Measured properties

Experiment gives C (P63/mmc, graphite, along a, 1000 K) a linear thermal expansion coefficient of 1 10⁻⁶/K.

Experiments find that Al2O3 (R-3c, corundum, ruby, Cr-doped, along c) has a linear thermal expansion coefficient of 5.31 10⁻⁶/K.